Reported measurements

composition & method & monoclinic angle β [°] \\
\hline
NaAlSi2O6 (jadeite, nearly pure natural crystal) & experiment & 108 \\
Sb5O7I (2MC (alpha)) & experiment & 120 \\
Cs2Ce(NO3)5(H2O)2 (C2/c setting) & experiment & 104 \\
RhI3 (AlCl3 type) & experiment & 109 \\
NaLi2BO3 & experiment & 104 \\
(NH4)3UO2F5 (monoclinic) & experiment & 136 \\
K3P3O9 & experiment & 102 \\
Na3CaPSiO7 (clinophosinaite, natural, Yukspor specimen) & experiment & 92 \\
NpF4 (ZrF4 type) & experiment & 126 \\
Cs2SnAs2Se9 (monoclinic) & experiment & 116 \\
Ca2FeOsO6 (rock-salt-ordered double perovskite) & experiment & 90 \\
Li2FeSiO4 (P21/n) & experiment & 99 \\
FeAl2(SO4)4(H2O)22 (halotrichite) & experiment & 97 \\
RbH2P & experiment & 122 \\
HAuCl4(H2O)4 (monoclinic) & experiment & 104 \\
Na8Pb2(Ge2S6)2 (monoclinic) & experiment & 107 \\
Y0.95Tb0.05Ta0.7Nb0.3O4 (powder, M monoclinic (fergusonite)) & experiment & 139 \\
Na6CdSn4S12 (monoclinic) & experiment & 109 \\
Gd4Si3S12 (monoclinic) & experiment & 103 \\
Fe3Sn2 (monoclinic) & experiment & 103 \\
DyLiO2 (β-RELiO2) & experiment & 119 \\
KFe(SO4)2(H2O)4 (goldichite) & experiment & 102 \\
Na4Sn4(NH3)11.5 & experiment & 90 \\
CoRb2(PO3)4 (P21/n setting) & experiment & 102 \\